[lab-measured] NbO (impurity phase in deposited Nb3Ge): unit cell = a = 4.21 Å
[lab-measured] CaTh(PO4)2(H2O) (P6222, brockite, natural mineral): unit cell = a = 6.982 Å, c = 6.425 Å
[lab-measured] Pa (tetragonal, 298 K): unit cell = a = 3.935 Å, c = 3.238 Å
[lab-measured] Rb3Sn(PSe5)(P2Se6) (monoclinic): unit cell = a = 14.013 Å, b = 7.344 Å, c = 21.983 Å
[lab-measured] CuCo2S4 (Fd-3m, spinel): unit cell = a = 9.461 Å
[lab-measured] Ca2SiO4 (powder, α′, 973 K): unit cell = b = 9.55 Å, c = 6.78 Å
[lab-measured] Li9Ga3(P2O7)3(PO4)2 (trigonal): unit cell = a = 9.643 Å
[lab-measured] ZnSeO3(H2O) (monoclinic): unit cell = a = 4.779 Å, b = 13.194 Å, c = 5.701 Å
[lab-measured] Mn0.99Ni0.01CoGe (powder, TiNiSi type, 298 K): unit cell = a = 5.952 Å, b = 3.823 Å, c = 7.04 Å
[lab-measured] GaN (film, buffer layer, 91% relaxed, MOCVD): unit cell = c = 5.185 Å
[lab-measured] UAl0.7Fe1.3 (P63/mmc, MgZn2 type (C14)): unit cell = a = 5.212 Å, c = 8.036 Å
[lab-measured] Sr6Co5O15 (R32): unit cell = a = 9.497 Å, c = 12.396 Å